Reported measurements

- Y3Fe5O12 (Ia-3d, garnet, two-sublattice collinear): magnetic order (measured) ferrimagnetic
- Ru2MnSb (type II fcc antiferromagnetic structure): magnetic order (measured) antiferromagnetic
- Gd0.33Co0.67 (amorphous, film): magnetic order (measured) ferrimagnetic
- La2CuO4 (depends on oxygen content): magnetic order (measured) antiferromagnetic
- U3Ge4 (polycrystal): magnetic order (measured) ferromagnetic
- Nd1.11Fe4B4: magnetic order (measured) ferromagnetic
- Mn (fcc, 298 K): magnetic order (measured) antiferromagnetic
- Co2VAl (Fm-3m, L2_1): magnetic order (measured) ferromagnetic
- NiS (α, NiAs type): magnetic order (measured) antiferromagnetic
- Fe2RhS4 (spinel): magnetic order (measured) ferrimagnetic
- Cr2BeO4 (Pnma, olivine, spiral): magnetic order (measured) antiferromagnetic
- MnV2O4 (spinel): magnetic order (measured) ferrimagnetic
- CaFe2O4 (Pnma, orthorhombic): magnetic order (measured) antiferromagnetic
- LaMnO3 (orthorhombic perovskite, under 5% Mn4+): magnetic order (measured) antiferromagnetic
- Fe0.021Sn0.979S2 (2 K): magnetic order (measured) ferromagnetic
- Cu2MnGe: magnetic order (measured) ferromagnetic
- BiFeO3 (bulk, spin cycloid): magnetic order (measured) antiferromagnetic
- FeOOH (goethite (α), canted sublattice usually gives weak net moment): magnetic order (measured) antiferromagnetic
- V2O3 (monoclinic, low-temperature form): magnetic order (measured) antiferromagnetic
- FePt (P4/mmm, L1_0, chemically ordered): magnetic order (measured) ferromagnetic
- Li2IrO3 (C2/m, α, incommensurate counter-rotating): magnetic order (measured) antiferromagnetic
- Ce2Fe15Mn2 (R-3m, Th2Zn17 type): magnetic order (measured) ferromagnetic
- Bi0.57Sr0.4Ce0.03FeO3 (G-type, slightly canted, weak ferromagnetic moment; nanocrystalline): magnetic order (measured) antiferromagnetic
- Fe2O3 (amorphous, film): magnetic order (measured) antiferromagnetic
- PbFe0.5Nb0.5O3: magnetic order (measured) antiferromagnetic
- CsMnCl3 (R-3m, I): magnetic order (measured) antiferromagnetic
- SmCo12B6 (R-3m, SrNi12B6 type): magnetic order (measured) ferromagnetic
- Tl2MnF5(H2O) (2 K): magnetic order (measured) antiferromagnetic
- UPd2Al3 (ferromagnetic ab planes stacked antiferromagnetically along c): magnetic order (measured) antiferromagnetic
- SmFe3(BO3)4 (huntite type, easy-plane, below the Neel temperature): magnetic order (measured) antiferromagnetic
- KNiF3: magnetic order (measured) antiferromagnetic
- CuO (collinear below 213 K): magnetic order (measured) antiferromagnetic